## AlN (P63mc, wurtzite)
Lab-measured results
elastic constant C44: 124 GPa

## AgCl (Fm-3m, NaCl structure, 298 K)
Lab-measured results
elastic constant C44: 6.25 GPa